By experiment, one obtains for SiC (F-43m, 3C) a static permittivity of 9.5. Measurements on PbTa2O6 (at 10 kHz, approximate, in the basal plane, 298 K) yield a static permittivity of 300. Measurements on SiO2 (amorphous, film, vapour deposited) yield a static permittivity of 4. By experiment, one obtains for MnO2 (pyrolusite) a static permittivity of 12.8. By experiment, one obtains for K2S4O6 (at 1.8 MHz, 293 K) a static permittivity of 5.5. By experiment, one obtains for Pb0.875Sr0.125(Zr0.56Ti0.44)O3 (ceramic, PZT-4 ceramic) a static permittivity of 1300. Measurements on Ba0.64Sr0.36TiO3 (ceramic, at 200 Hz, tape cast) yield a static permittivity of 4478. By experiment, one obtains for KH2AsO4 (unclamped, along c) a static permittivity of 21. By experiment, one obtains for ZnO (in the basal plane) a static permittivity of 8.55. Measurements on Pb0.4Ca0.6(MgNb2)0.3233Sn0.03O3 (ceramic, at microwave frequency) yield a static permittivity of 63. By experiment, one obtains for Pb(Ti0.48Zr0.52)O3 (ceramic, poled, clamped (constant strain), in the basal plane) a static permittivity of 612. By experiment, one obtains for SiO2 (α, 298 K) a static permittivity of 4.578. By experiment, one obtains for AlSb (300 K) a static permittivity of 12.04. By experiment, one obtains for ZnGeP2 (neither constant stress nor constant strain, along a) a static permittivity of 15. Measurements on ZnO (hexagonal, in the basal plane) yield a static permittivity of 7.77. Measurements on CaTiO3 (ceramic, perovskite, 0 to 10 MHz, 298 K) yield a static permittivity of 165.